Values from experiment

| compound | unit cell, measured |
|---|---|
| Fe11S12 (pyrrhotite) | a = 6.897 Å, b = 11.954 Å, c = 17.702 Å |
| Ca5OH(PO4)3 (P63/m, H5_7 type) | a = 9.41 Å, c = 6.91 Å |
| KB5O8(H2O)4 | a = 11.08 Å |
| YBa2Cu3O7 (layered defect perovskite, oxygen-deficient O7-x) | a = 3.82 Å, b = 3.88 Å, c = 11.63 Å |
| V2C (P63/mmc, Fe2N type) | a = 2.86 Å, c = 4.54 Å |
| HgBr2 (orthorhombic) | a = 6.79 Å, b = 12.445 Å, c = 4.624 Å |
| V3Co0.9Rh0.1 (Pm-3n, Cr3Si type) | a = 4.69 Å |
| CuPd (β, cP2) | a = 2.96 Å |
| CdTiO3 (orthorhombic perovskite, monoclinic pseudocell) | a = 3.791 Å, b = 3.808 Å, c = 3.791 Å |
| CoSO4(H2O)7 (bieberite) | a = 14.04 Å, b = 6.5 Å, c = 10.92 Å |
| Hg3S2UCl6 | a = 6.865 Å, b = 7.368 Å, c = 13.143 Å |
| CaSiO3 (β, wollastonite, triclinic) | a = 7.88 Å, b = 7.27 Å, c = 7.03 Å |
| Ho4Si2O7N2 | a = 7.57 Å, b = 10.46 Å, c = 10.81 Å |
| Cu2Ti (orthorhombic) | a = 4.363 Å, b = 7.977 Å, c = 4.478 Å |
| AgInSe2 (I-42d, chalcopyrite) | a = 6.09 Å, c = 11.67 Å |
| K3AsMo12O40(H2O)4 (Pn-3m, Keggin structure type A, cubic) | a = 11.72 Å |